Values from experiment

According to lab measurements, CaCu (P21/m, β) has a density of 3.53 g/cm³.